Laboratory data

In the laboratory, CdS (300 K) shows a Knoop hardness of 55 kgf/mm².

According to lab measurements, TiC ((001) face, along [1-10], 889 K) has a Knoop hardness of 880 kgf/mm².

In the laboratory, Ce2(SO4)3(H2O)9 (P63/m, in the basal plane) shows a Knoop hardness of 118 kgf/mm².

According to lab measurements, SrF2 has a Knoop hardness of 140 kgf/mm².

In the laboratory, KBr shows a Knoop hardness of 7 kgf/mm².

In the laboratory, ZnS (polycrystal, CVD standard grade, 100 g load) shows a Knoop hardness of 230 kgf/mm².

According to lab measurements, B4C (ceramic, rhombohedral, 100 g load, hot pressed) has a Knoop hardness of 2800 kgf/mm².

In the laboratory, Al2O3 ((11-20) face, surface cut 6 degrees off the face) shows a Knoop hardness of 2600 kgf/mm².

According to lab measurements, Al2O3 (ceramic, grain size 10-12 microns) has a Knoop hardness of 1523 kgf/mm².

According to lab measurements, BaF2 (along [110]) has a Knoop hardness of 76 kgf/mm².

According to lab measurements, CsBr (cubic, 200 g load) has a Knoop hardness of 19.5 kgf/mm².

In the laboratory, Ca5(PO4)3F (apatite, approximate value) shows a Knoop hardness of 500 kgf/mm².

According to lab measurements, Nb (Im-3m, (001) face, bcc, along [110]) has a Knoop hardness of 59 kgf/mm².

According to lab measurements, SiC has a Knoop hardness of 1900 kgf/mm².

In the laboratory, HfC1.00 (100 g load) shows a Knoop hardness of 2276 kgf/mm².

According to lab measurements, SiC (50 g load) has a Knoop hardness of 2130 kgf/mm².

According to lab measurements, SiC has a Knoop hardness of 2400 kgf/mm².

In the laboratory, CuBr (F-43m, γ, zincblende) shows a Knoop hardness of 21.6 kgf/mm².

According to lab measurements, Al2O3 ((0001) face) has a Knoop hardness of 2050 kgf/mm².

In the laboratory, MgAl2O4 (ceramic, spinel, approximate, 298 K) shows a Knoop hardness of 1600 kgf/mm².

According to lab measurements, W2C (film, CVD coating on 42CrMo4 steel with Ni-P interlayer, HK0.025) has a Knoop hardness of 2105 kgf/mm².

According to lab measurements, ZnO (hexagonal, 300 K) has a Knoop hardness of 500 kgf/mm².

In the laboratory, SiC (black SiC abrasive grain) shows a Knoop hardness of 2679 kgf/mm².

According to lab measurements, Y2O3 (cubic, 1373 K) has a Knoop hardness of 170 kgf/mm².

According to lab measurements, TiC ((001) face, along [100], 298 K) has a Knoop hardness of 2020 kgf/mm².

According to lab measurements, ZnS (F-43m, zincblende, CVD FLIR grade material) has a Knoop hardness of 250 kgf/mm².

In the laboratory, AlN (ceramic, hexagonal, 100 g load) shows a Knoop hardness of 1170 kgf/mm².

According to lab measurements, CdS (P63mc, greenockite) has a Knoop hardness of 122 kgf/mm².

In the laboratory, TiB2 (298 K) shows a Knoop hardness of 2700 kgf/mm².

In the laboratory, GaAs shows a Knoop hardness of 590 kgf/mm².

According to lab measurements, VN (cubic) has a Knoop hardness of 1500 kgf/mm².

According to lab measurements, SiO2 (amorphous) has a Knoop hardness of 460 kgf/mm².